Measured properties

When Al2O3 (smoothed by polynomial fit in temperature, 200 K) is measured, the thermal conductivity is 50 W/(m K).
When Zr0.9Y0.2O2.1 (ceramic, 10 mol% yttria-stabilised zirconia, 1273 K) is measured, the thermal conductivity is 2.2 W/(m K).
Researchers measured Bi2Se3 (lattice part, 300 K) and found that its thermal conductivity is 1.8 W/(m K).
When Ta (298 K) is measured, the thermal conductivity is 59 W/(m K).
When SrHfO3 (polycrystal, perovskite, 298 K) is measured, the thermal conductivity is 5.2 W/(m K).
When Ni (electroformed) is measured, the thermal conductivity is 67 W/(m K).
When Ta4AlC3 (298 K) is measured, the thermal conductivity is 38 W/(m K).
When Ge (200 K) is measured, the thermal conductivity is 97 W/(m K).